Reported measurements

| composition | unit cell, measured |
|---|---|
| Cu2ZnSiS4 (α, orthorhombic) | a = 7.43 Å |
| ZnO (film, c-oriented sputtered film on quartz, annealed at 400 C in nitrogen and 500 C in oxygen) | c = 5.21 Å |
| CoSbSe (marcasite type, 298 K) | a = 5.06 Å, b = 6.03 Å, c = 3.69 Å |
| MnO2 (Fd-3m, λ (spinel)) | a = 8.04 Å |
| NaB3N2H12 (P63/m, hexagonal) | a = 4.34 Å, c = 17.85 Å |
| Ti2.05S4 (cubic defect spinel (C-TiS2), copper fully removed from CuTi2S4) | a = 9.75 Å |
| Al4(PO4)3(OH)3 (trolleite, monoclinic) | c = 7.16 Å |
| YFe2O4 (R-3m, YbFe2O4 type) | a = 3.52 Å |
| (KH2PO3)2(H3PO3) (triclinic) | a = 8.59 Å, b = 9.01 Å, c = 7.58 Å |
| FeSO4(H2O)7 (monoclinic) | a = 14.11 Å, b = 6.51 Å, c = 11.02 Å |
| ThP0.96 (Fm-3m, NaCl type, P-rich phase boundary at 1000 C) | a = 5.84 Å |
| Li4B2O5 (β, 153 K) | a = 10.23 Å, b = 4.7 Å, c = 8.79 Å |
| In2Bi (P6/mmm, C32, disordered) | a = 5.5 Å, c = 3.29 Å |
| Eu(PO3)3 (orthorhombic) | a = 11.07 Å, b = 8.46 Å, c = 7.21 Å |
| ZrO2 (monoclinic, 298 K) | a = 5.15 Å, b = 5.2 Å, c = 5.32 Å |
| Ni(OH)2 (hexagonal) | a = 3.12 Å, c = 4.6 Å |
| SnS (orthorhombic) | a = 11.18 Å, b = 3.98 Å, c = 4.33 Å |
| KNa2 (P63/mmc, C14 Laves (MgZn2 type)) | a = 7.5 Å, c = 12.31 Å |
| Y5Ge3 (P63/mcm, D8_8) | a = 8.46 Å, c = 6.36 Å |
| MnOOH (feitknechtite (beta)) | a = 3.32 Å, c = 4.71 Å |
| Ca2GeS4 (orthorhombic) | b = 8.2 Å |
| Zr0.92Y0.16O2.08 (powder, cubic, raw powder before nitriding) | a = 5.14 Å |
| Ag(VO)2(PO4)2 | a = 5.26 Å, b = 8.12 Å, c = 16.97 Å |
| InGaCuO4 (R-3m, (1,1)-type) | c = 24.79 Å |